Experiments find that Bi2Sr2CaCu2O8 (Bi2212) has a superconducting temperature of 85 K.
Experiments find that Bi2Sr2CaCu2O8 (polycrystal, Bi-2212, zero resistance) has a superconducting temperature of 88 K.
Experiment gives HgBa2CuO4 (Hg-1201, overdoped) a superconducting temperature of 89 K.
Experiments find that Ba(Fe0.92Co0.08)2As2 (as grown, not annealed) has a superconducting temperature of 20 K.
Experiments find that MoN (Fm-3m, film, B1, highest among films with a = 4.24-4.25 A) has a superconducting temperature of 13 K.
Experiment gives HoNi2B2C (upper transition, re-entrant superconductor) a superconducting temperature of 7.5 K.
Experiment gives YBa2Cu3O7 (film, zero resistance, 3 um melt-textured film on (100) YSZ) a superconducting temperature of 88 K.
Experiments find that B2RuY (B2LuRu type (oP16)) has a superconducting temperature of 7.8 K.
Experiments find that HoMo6S8 (Chevrel phase, upper transition, reentrant at lower temperature) has a superconducting temperature of 2.2 K.
Experiment gives HgBa2Ca2Cu3O8 (ambient pressure) a superconducting temperature of 134 K.
Experiments find that Rb3C60 (powder, pressed powder, 40-50% diamagnetic shielding fraction) has a superconducting temperature of 29 K.
Experiment gives Bi2Sr2CaCu2O8 (Bi2212, oxygen content not measured, near 8) a superconducting temperature of 88 K.
Experiment gives TlCaBa2Cu2O7 (approximate maximum value) a superconducting temperature of 103 K.
Experiment gives Nb0.95Mo0.05 (bcc) a superconducting temperature of 7.8 K.
Experiments find that InSb (like A5, quenched from 170 kbar into liquid nitrogen) has a superconducting temperature of 4.8 K.
Experiment gives Hg0.8V0.2Ba2CuO4.3 a superconducting temperature of 89 K.
Experiments find that (MoReRu)0.305(PdPt)0.042 (P63/mmc, hcp) has a superconducting temperature of 8.2 K.
Experiments find that Th (very pure metal) has a superconducting temperature of 1.4 K.
Experiments find that YSe has a superconducting temperature of 4 K.
Experiment gives Ti0.5V0.5 a superconducting temperature of 7.2 K.
Experiments find that NdBaSrCu3O6.9 (tetragonal, oxygen content approximate) has a superconducting temperature of 58 K.
Experiments find that Nb0.25Ti0.75 (Im-3m, β (bcc)) has a superconducting temperature of 7.2 K.
Experiment gives Hg0.9Mo0.1Ba2CuO4 (1201, midpoint, as-synthesised) a superconducting temperature of 68 K.
Experiments find that La2C2Br2 has a superconducting temperature of 7 K.